composition	linear thermal expansion coefficient (experimental) [10⁻⁶/K]
Na (mean value, solid below melting point)	71
Co (mean from room temperature to an upper limit between 540 and 980 C)	12
LiH (298 to 373 K)	42.6
Cr (1003 to 1373 K)	14.9
NaCl (1073 K)	76.1
BiI3 (along c)	51
Pd (273 to 373 K)	10.6
UAl3 (273 to 673 K)	15.898
Dy (along a, 600 K)	6.1
Sb (in the basal plane, 298 K)	7.96
Ta16W18O94 (298 K)	-5
Ti (P63/mmc, polycrystal, α, hcp, 293 to 573 K)	8.2